When Ca3Fe2(SiO4)3 (Ia-3d, at 589 nm, andradite garnet, natural gemstone) is measured, the refractive index is 1.89.
When Mg3B7O13Cl (at 589 nm, middle principal value) is measured, the refractive index is 1.667.
Researchers measured KClO3 (P21/m, at 589 nm, monoclinic, greatest principal value) and found that its refractive index is 1.5234.
When Na2S(H2O)9 (at 589 nm, along c) is measured, the refractive index is 1.55.
When K2Si2O5 (at 589 nm, orthorhombic, least principal value) is measured, the refractive index is 1.502.
Researchers measured BaTiO3 (at 630 nm) and found that its refractive index is 2.4.
Researchers measured Na3AlF6 (film, cryolite, approximate) and found that its refractive index is 1.35.
Researchers measured Ge (film, at 550 nm, indicative, varies with preparation) and found that its refractive index is 3.95.